Experimental results

Q: What linear thermal expansion coefficient has been measured for (ZrO2)0.9(Y2O3)0.1 (ceramic, 873 K)?
A: 9.69 10⁻⁶/K.

Q: What linear thermal expansion coefficient has been measured for HfB2 (along a, 1000 to 2300 K)?
A: 8.4 10⁻⁶/K.

Task: give the experimental result for CaTh(PO4)2 (brabantite, monoclinic, along a, 298 to 1173 K).
Answer: linear thermal expansion coefficient 12 10⁻⁶/K

Q: What linear thermal expansion coefficient has been measured for Pb (20 K)?
A: 11.4 10⁻⁶/K.

Task: give the experimental result for C (graphite, annealed, highly oriented pyrolytic graphite, along c).
Answer: linear thermal expansion coefficient 24 10⁻⁶/K

Q: What linear thermal expansion coefficient has been measured for YAl3(BO3)4 (Yb-doped, along a)?
A: 1.4 10⁻⁶/K.

Task: give the experimental result for NaAl11O17 (β-alumina, along c, 293 to 1178 K).
Answer: linear thermal expansion coefficient 8.3 10⁻⁶/K

Q: What linear thermal expansion coefficient has been measured for GaAs (500 K)?
A: 6.5 10⁻⁶/K.

Q: What linear thermal expansion coefficient has been measured for AlN (along c, 293 to 1073 K)?
A: 4.2 10⁻⁶/K.

Task: give the experimental result for Cd (in the basal plane).
Answer: linear thermal expansion coefficient 21 10⁻⁶/K

Task: give the experimental result for CaS (cubic, 273 to 1123 K).
Answer: linear thermal expansion coefficient 14.8 10⁻⁶/K

Q: What linear thermal expansion coefficient has been measured for Ca5(PO4)3F (fluorapatite, melt-grown, 5 wt% CaF2 deficient, along c)?
A: 9.1 10⁻⁶/K.

Task: give the experimental result for Mo0.817W0.183 (provisional values, well-annealed alloy, 600 K).
Answer: linear thermal expansion coefficient 5.2 10⁻⁶/K

Task: give the experimental result for Ti0.884Zr0.116 (well-annealed alloy, provisional value, 800 K).
Answer: linear thermal expansion coefficient 10.1 10⁻⁶/K

Q: What linear thermal expansion coefficient has been measured for MoSi2 (ceramic, 298 to 373 K)?
A: 6.9 10⁻⁶/K.

Task: give the experimental result for NaAlSi3O8 (albite, along normal to (010), 293 to 1273 K).
Answer: linear thermal expansion coefficient 6.1 10⁻⁶/K

Q: What linear thermal expansion coefficient has been measured for KGa11O17 (ceramic, β-alumina type, 298 to 873 K)?
A: 7.1 10⁻⁶/K.

Q: What linear thermal expansion coefficient has been measured for ZrB2 (mean coefficient, along a)?
A: 7.95 10⁻⁶/K.

Q: What linear thermal expansion coefficient has been measured for Ta (298 to 478 K)?
A: 6.66 10⁻⁶/K.

Task: give the experimental result for UO2 (Fm-3m, CaF2 type, 298 to 2273 K).
Answer: linear thermal expansion coefficient 12.83 10⁻⁶/K

Q: What linear thermal expansion coefficient has been measured for ZnTe (F-43m, zincblende)?
A: 8 10⁻⁶/K.

Q: What linear thermal expansion coefficient has been measured for Cu0.706Zn0.294 (rolled brass, 70% Cu 30% Zn)?
A: 18 10⁻⁶/K.

Q: What linear thermal expansion coefficient has been measured for ZrB2 (hexagonal)?
A: 8.28 10⁻⁶/K.

Task: give the experimental result for LiNbO3 (mean value, in the basal plane, 297 to 1073 K).
Answer: linear thermal expansion coefficient 16.7 10⁻⁶/K